InTl
Energy gap: 0 eV

Tl2SnTe5
Energy gap: 0.25 eV

Nb3Tl
Energy gap: 0 eV

Tl2Sn2S5
Energy gap: 1.17 eV

Tl2GeS3
Energy gap: 2.3 eV

TlBr
Energy gap: 2.68 eV